Measured properties

## InSb (zinc blende)
Lab-measured results
refractive index: 4.02

## K2Cu(SO4)2(H2O)6 (at 589 nm, cyanochroite, greatest principal value)
Lab-measured results
refractive index: 1.502

## Cu (at 650 nm)
Lab-measured results
refractive index: 0.365

## AgF (long-wavelength limit, n infinity)
Lab-measured results
refractive index: 1.73